GaP (F-43m, zincblende, indirect, cryogenic temperature) | experimental | band gap 2.35 eV
InAs | experimental | band gap 0.33 eV